{"formula": "Ba2NaNb5O15 (sensitive to chemical composition)", "source": "measured", "ferroelectric Curie temperature [°C]": 585}
{"formula": "Sr0.75Ba0.25Nb2O6 (tungsten bronze)", "source": "measured", "ferroelectric Curie temperature [°C]": 75}
{"formula": "Bi2TaO5F (layer-structure oxide, ferroelectricity marked uncertain)", "source": "measured", "ferroelectric Curie temperature [°C]": 10}
{"formula": "Gd2(MoO4)3", "source": "measured", "ferroelectric Curie temperature [°C]": 161}
{"formula": "PbNb2O6 (ceramic, K-tungsten bronze, orthorhombic)", "source": "measured", "ferroelectric Curie temperature [°C]": 570}
{"formula": "PbNb4O11", "source": "measured", "ferroelectric Curie temperature [°C]": 660}
{"formula": "LiNbO3 (approximate, varies with Li2O content)", "source": "measured", "ferroelectric Curie temperature [°C]": 1170}
{"formula": "SbTaO4", "source": "measured", "ferroelectric Curie temperature [°C]": 400}
{"formula": "Sr0.81Bi2.13Ta2O9", "source": "measured", "ferroelectric Curie temperature [°C]": 410}
{"formula": "PbFe0.5Nb0.5O3 (ceramic, perovskite, relaxor, diffuse transition)", "source": "measured", "ferroelectric Curie temperature [°C]": 112}
{"formula": "PbTiO3", "source": "measured", "ferroelectric Curie temperature [°C]": 485}
{"formula": "LiTaO3", "source": "measured", "ferroelectric Curie temperature [°C]": 610}